Values from experiment

Researchers measured NaCl (294 K) and found that its heat capacity is 50 J/(mol K).